Laboratory data

## RbTiOPO4 (shortest bond, Ti2 site (Ti2-OT1), for Ti-O)
Measured results
bond length: 1.746 Å

## KZnBr3(H2O)2 (P212121, β, for Zn-O)
Measured results
bond length: 2.03 Å

## AlSb (F-43m, zincblende, derived from lattice constant, for Al-Sb, 291 K)
Measured results
bond length: 2.655 Å

## (N2S2SeCl)(AlCl4) (P21/c, for Se-Cl)
Measured results
bond length: 2.191 Å

## MgAl2O4 (Fd-3m, spinel, tetrahedral A site, slightly inverse (mean site charge 2.07), for Mg-O)
Measured results
bond length: 1.924 Å

## K4Co7O14 (P63/m, Co1 site, six equal distances, for Co-O)
Measured results
bond length: 1.899 Å

## KLiPt(CN)4(H2O)2 (Pt-Pt spacing along chain, for Pt-Pt)
Measured results
bond length: 3.2 Å

## AlP (F-43m, zincblende, for Al-P)
Measured results
bond length: 2.35 Å

## KOH (cubic, NaCl type, for K-O)
Measured results
bond length: 2.89 Å

## Nd2CuO4 (I4/mmm, Nd2CuO4 type, for Cu-O)
Measured results
bond length: 1.97 Å

## TmOI (P4/nmm, powder, PbFCl type, for Tm-I)
Measured results
bond length: 3.28 Å

## NdOF (fluorite, metal-anion distance, O and F not distinguished, for Nd-(O,F))
Measured results
bond length: 2.423 Å

## Al4.8Si1.2O9.6 (Pbam, 2/1-mullite, octahedral Al1-O1, 4 bonds, average structure, for Al-O)
Measured results
bond length: 1.8936 Å

## NaAlSi3O8 (low albite, mean over T1m tetrahedron, Tiburon, for Si-O)
Measured results
bond length: 1.609 Å

## FePS3 (one of three inequivalent bond pairs in MS6 octahedron, for Fe-S)
Measured results
bond length: 2.549 Å

## C (P63/mmc, graphite 2H, within layer, for C-C)
Measured results
bond length: 1.42 Å

## U (orthorhombic, for U-U, 298 K)
Measured results
bond length: 2.753 Å

## Cu(OH)IO3 (shortest of several I-O distances, for I-O)
Measured results
bond length: 1.78 Å

## MgAl2O4 (Fd-3m, spinel, tetrahedral site, for Mg-O, 1933 K)
Measured results
bond length: 1.929 Å

## NaIO4 (I41/a, scheelite type, for Na-O)
Measured results
bond length: 2.54 Å

## NI3(NH3) (N to non-bridging I in NI4 tetrahedra, approximate, for N-I)
Measured results
bond length: 2.15 Å

## Cu (for Cu-Cu)
Measured results
bond length: 2.56 Å

## Zn2(PO4)OH (mean over PO4 tetrahedra, for P-O)
Measured results
bond length: 1.53 Å

## CsMnF3 (P63/mmc, hexagonal BaTiO3 type (CsMnF3 I), mean over MnF6 octahedra, for Mn-F)
Measured results
bond length: 2.13 Å